Values from experiment

| compound | unit cell, measured |
|---|---|
| VNi (P42/mnm, sigma (D8b), approximate composition) | a = 8.97 Å, c = 4.64 Å |
| Co (P63/mmc, ε, hcp) | a = 2.507 Å, c = 4.069 Å |
| (NH4)2SnBr6 (Fm-3m, K2PtCl6 type (J1_1)) | a = 10.59 Å |
| LaAlO3 (hexagonal) | a = 5.36 Å |
| Ca(Pr0.5Ta0.5)O3 (monoclinic) | a = 4.06 Å, b = 4.05 Å, c = 4.06 Å |
| Cr0.31Nb0.45S (hexagonal Cr1-xS type) | a = 3.47 Å, c = 5.86 Å |
| LaO0.86F0.14FeAs (P4/nmm, nominal F content, 120 K) | a = 4.02 Å, c = 8.67 Å |
| LiFe0.9Zn0.1SO4F (monoclinic) | a = 13.011 Å, b = 6.395 Å, c = 9.829 Å |
| CsFeCl4 (BaSO4 type) | a = 9.42 Å, b = 11.71 Å, c = 7.14 Å |
| Cs2LiLaBr6 (Fm-3m, cubic elpasolite) | a = 11.289 Å |
| Bi2Sr2CuO6 (2201, orthorhombic, oxygen content nominal) | a = 5.362 Å, b = 5.383 Å, c = 24.384 Å |
| CsB5O8 (α, monoclinic) | b = 9.59 Å, c = 6.79 Å |
| P2O5 (orthorhombic, metastable layered form) | a = 9.23 Å, b = 4.94 Å, c = 7.18 Å |
| FeSi2 (α) | a = 2.69 Å, c = 5.13 Å |
| BaCrO4 (hashemite, BaSO4 type) | a = 9.103 Å, b = 5.528 Å, c = 7.331 Å |
| SrLaNdTiCrAlO9 (perovskite, pseudocubic cell, orthorhombic) | a = 3.9 Å |
| Sr(Mg0.5Re0.5)O3 (tetragonal) | a = 7.88 Å, c = 7.94 Å |
| Tb3Co11B4 (P6/mmm, Ce3Co11B4 type, 298 K) | a = 5.062 Å |
| FeF3(H2O)3 (R-3m, α) | a = 9.514 Å, c = 4.788 Å |
| GaSe (hexagonal, c = 15.9 A polytype) | a = 3.754 Å, c = 15.945 Å |
| TbMnO3 (orthorhombic perovskite, Pbnm setting) | a = 5.293 Å, b = 5.838 Å, c = 7.402 Å |
| K2Pd3S4 (orthorhombic) | a = 10.652 Å, b = 25.614 Å, c = 6.095 Å |
| BaFe0.08Ru0.92O3 (P63/mmc) | a = 5.734 Å, c = 9.51 Å |
| UO3 (ζ) | a = 7.51 Å, b = 5.47 Å, c = 5.22 Å |
| Si3N4 | a = 7.75 Å |
| Ni3Sn (P63/mmc, LT, Mg3Cd type) | a = 5.296 Å |
| Ba4Gd6(SiO4)6(OH)2 (P63/m, apatite) | a = 9.72 Å, c = 7.03 Å |
| NbNi3 (TiCu3 type, orthorhombic) | a = 5.11 Å |
| Cu2.47Ba6Cd0.52Sn4S16 (cubic) | a = 14.573 Å |
| La1.85Sr0.15CuO4 (I4/mmm, K2NiF4 type, high-temperature tetragonal, 293 K) | a = 3.778 Å, c = 13.237 Å |
| Ag2SO4 (P63mc, high-temperature hexagonal, high-temperature modification) | a = 5.54 Å |
| UAs2 (P4/nmm, Fe2As type) | a = 3.95 Å, c = 8.12 Å |